Measured properties

| composition | effective paramagnetic moment [μB], experimental |
|---|---|
| Ni0.4Zn0.6Al2O4 (Fd-3m, spinel, quenched from 1473 K, for Ni) | 3.5 |
| GdBa2Cu3O7 (for Gd) | 7.9 |
| Cu(NH3)4SO4(H2O) (for Cu) | 1.8 |
| Dy (metal, paramagnetic state, for Dy) | 11 |
| TmS (apparent moment at ordinary temperatures, for Tm) | 7 |
| HoRhIn5 (for Ho, along [100]) | 11 |
| CoF3(H2O)3 (high-spin Co(III), for Co, 298 K) | 4.5 |
| YbNiB4 (for Yb, along c) | 4.6 |
| Ba2MnS3 (Pnma, K2AgI3 type, value at 300 K, reduced by antiferromagnetic coupling, for Mn, 300 K) | 4.7 |
| Ce (γ, for Ce, 298 K) | 2.5 |
| LaMn0.1Ni0.9O3 (average per Mn or Ni atom) | 2.7 |
| Nd2NiO4 (for Ni, 100 to 300 K) | 3.3 |
| DyNi2B2C (for Dy, along c) | 9 |
| Ce0.99Co4Sb9.65Ge2.51 (polycrystal, filled skutterudite, modified Curie-Weiss fit, 2-295 K, for Ce) | 2.1 |
| CePdSb (P63/mmc, CaIn2 type, for Ce) | 2.6 |
| NiBr2(NH3)2 (for Ni) | 3.3 |
| HoAl1.55Ni0.45 (for Ho) | 11 |
| IrF6 (for Ir, 90 K) | 2.7 |
| NpO2 (Fm-3m, fluorite, for Np) | 3 |
| Sm2(SO4)3(H2O)8 (for Sm, 298 K) | 1.5 |
| Dy (for Dy, in the basal plane) | 11 |
| Na3MnF6 (P21/c, monoclinic, cryolite type, for Mn) | 4.9 |